NaCl (Fm-3m, at 643.8 nm, rock salt, 291 K) by measurement -> refractive index 1.5412
Ca5(PO4)3F (at 688 nm, fluorapatite, natural crystal, in the basal plane) by measurement -> refractive index 1.6356
Al2O3 (at 435.8 nm, ruby, ruby, 0.05 wt% Cr, along c, 295 K) by measurement -> refractive index 1.7728
GaP by measurement -> refractive index 2.91
Y3Al5O12 (Ia-3d, at 1060 nm, garnet, relative to air, 300 K) by measurement -> refractive index 1.818
K2Cr2O7 (at 589 nm, α, middle principal value) by measurement -> refractive index 1.738
Mg7(PO4)2(OH)8 (at 589 nm, greatest principal value) by measurement -> refractive index 1.609
BaCa4Si15O35(H2O)11 (at 589 nm, macdonaldite, least principal value) by measurement -> refractive index 1.518
HgS (at 1400 nm, 300 K) by measurement -> refractive index 2.7
CaSO4 (at 589 nm, soluble anhydrite, least principal value) by measurement -> refractive index 1.495
Ti (at 10000 nm, 300 K) by measurement -> refractive index 4.1
Tb (at 488 nm) by measurement -> refractive index 1.35
WO3 (probably γ (monoclinic), tungsten lamp light, along c, 296 K) by measurement -> refractive index 2.283
SrS (Fm-3m, rock salt) by measurement -> refractive index 2.11
Na4MgV10O28(H2O)24 (P-1, at 589 nm, huemulite, least principal value) by measurement -> refractive index 1.679
FeWO4 (at 589 nm, ferberite, single value listed) by measurement -> refractive index 2.25
Ag3AsS3 (at 633 nm, in the basal plane) by measurement -> refractive index 3.019
CaB2Si2O8 (at 671 nm, danburite, greatest principal value) by measurement -> refractive index 1.633
LiF (at 2e+06 nm, 300 K) by measurement -> refractive index 3.02
Al2O3 (at 546.1 nm, in the basal plane, 300 K) by measurement -> refractive index 1.771
CsCl (at 589.3 nm) by measurement -> refractive index 1.64
CsCl (at 1000 nm, cubic) by measurement -> refractive index 1.626
CaF2 (at 706 nm) by measurement -> refractive index 1.4317
Ca(PO3)2 (at 589 nm, β, greatest principal value) by measurement -> refractive index 1.596